Experimental results

Experiments find that Ba2TbBiO6 (powder, indirect transition assumed, diffuse reflectance) has an optical gap of 0.92 eV.
Experiment gives MnTe (P63/mmc, NiAs, effective optical bandgap) an optical gap of 1.3 eV.
Experiment gives AlAs (0 K) an optical gap of 2.2 eV.
Experiments find that HgCr2S4 (Fd-3m, spinel, 298 K) has an optical gap of 1.4 eV.